Measured properties

formula, source, size of the conduction band offset [eV]
"Al2O3 (with GaN, Al2O3's edge is higher)", measured, 2.2
"Al2O3 (amorphous, film, SiC is 4H polytype, with SiC, Al2O3's edge is higher)", measured, 1.7
"Ge (n-n heterojunction, Ge grown on cleaved Si, with Si, Si's edge is higher, 298 K)", measured, 0.15
"HfO2 (film, oxide grown by MOCVD, with Ge, HfO2's edge is higher)", measured, 2
"HfO2 (approximate, before 650 C anneal, with Ge, HfO2's edge is higher)", measured, 2
"Al2O3 (film, ALD Al2O3 on PLD film, type I, with (Al0.65Ga0.35)2O3, Al2O3's edge is higher)", measured, 0.67
"Ge (n-Ge on P-GaAs, with GaAs)", measured, 0.11
"HfO2 (film, ALD with O3, GeO2 interlayer about 2 nm, with Ge, HfO2's edge is higher)", measured, 2
"ZnSe (average value, amorphous and crystalline Ge, with Ge)", measured, 0.51
"Al0.48In0.52As (with Ga0.47In0.53As, Al0.48In0.52As's edge is higher)", measured, 0.52
Al0.9Ga0.1As (with GaAs), measured, 0.2
Ge (with LaAlO3), measured, 2.2
"SiO2 (amorphous, film, Fowler-Nordheim tunnelling barrier height, with Si, SiO2's edge is higher)", measured, 3.2
"SiO2 (amorphous, with Si)", measured, 3.5
"Al2O3 (film, γ, Al2O3 by pulsed laser deposition, with Ga2O3, Al2O3's edge is higher)", measured, 1.9
"Ge (non-degenerate p-type Ge on non-degenerate GaAs, approximate, derived from built-in voltages, with GaAs, 298 K)", measured, 0.15